Values from experiment

NaAlSiO4 (zeolite A, Na(1) to three O(3), for Na-O) | lab-measured | bond length 2.3227 Å
AuSb2 (Pa-3, pyrite type, for Au-Sb) | lab-measured | bond length 2.79 Å
Pu5Ru3 (I4/mcm, W5Si3 type, shortest, for Pu-Ru) | lab-measured | bond length 2.82 Å
LiBi (P4/mmm, tetragonally distorted CsCl (AuCu type), for Li-Bi) | lab-measured | bond length 3.19 Å
InAs (crystalline, for In-As) | lab-measured | bond length 2.617 Å
Ni63Nb37 (amorphous, for Nb-Nb) | lab-measured | bond length 3.06 Å
AuI (zigzag chain structure, for Au-I) | lab-measured | bond length 2.6 Å
P4S5 (P21, for P-P) | lab-measured | bond length 2.21 Å
V3O5 (P2/c, low-temperature monoclinic, V(21)-O(31), two bonds, for V-O, 298 K) | lab-measured | bond length 2.0249 Å
Na2HP3O9 (O-H covalent bond of the acidic hydrogen, from crystal structure, for O-H) | lab-measured | bond length 0.86 Å
YOF (CaF2 type, for Y-(O,F)) | lab-measured | bond length 2.322 Å
KAgO (I-4, tetragonal, for Ag-O) | lab-measured | bond length 2.17 Å